Experimental results

Task: give the experimental result for SiCl4 (listed as freezing point).
Answer: melting point -70 °C